Laboratory data

MnOOH (manganite (γ), B21/d setting) by measurement -> unit cell a = 8.88 Å, b = 5.25 Å, c = 5.71 Å
Y0.41Th0.59B6 (cubic) by measurement -> unit cell a = 4.105 Å
NH4Ga2(GaGe3)O10(OH)2 (mica) by measurement -> unit cell a = 5.42 Å, b = 9.33 Å, c = 10.96 Å
Ba2CaCu2O6 (I4/mmm) by measurement -> unit cell a = 3.85 Å, c = 22 Å
UAl4 (body-centered orthorhombic, from dissolution of U in molten Al) by measurement -> unit cell a = 4.397 Å, b = 6.251 Å, c = 13.714 Å
KCl (Fm-3m, rock salt) by measurement -> unit cell a = 6.291 Å
Fe(OH)2 (CdI2 type) by measurement -> unit cell a = 3.246 Å
U (γ, cI2) by measurement -> unit cell a = 3.524 Å
K4Sn3Se8 (orthorhombic) by measurement -> unit cell b = 8.192 Å
NiCO3 (R-3c, gaspeite) by measurement -> unit cell a = 4.609 Å, c = 14.737 Å
ZrSiO4 (I41/amd, zircon, metamict natural crystal, cell expanded by radiation damage) by measurement -> unit cell a = 6.708 Å, c = 6.09 Å
NbS3 (monoclinic, first setting, unique axis c along chains) by measurement -> unit cell a = 9.68 Å, b = 14.83 Å, c = 3.37 Å